composition, source, refractive index
"Na4Al2Si6O17(H2O) (at 589 nm, ussingite, middle principal value)", measured, 1.5
"P (at 589 nm, biaxial form, greatest principal value)", measured, 3.2